{"formula": "Ni", "source": "measured", "spin-wave stiffness [meV Å²]": 400}
{"formula": "Ni (approximate value)", "source": "measured", "spin-wave stiffness [meV Å²]": 500}
{"formula": "Fe0.58Ge0.42 (amorphous, film, near 0 K, from Bloch-law slope of magnetisation, 0 K)", "source": "measured", "spin-wave stiffness [meV Å²]": 66}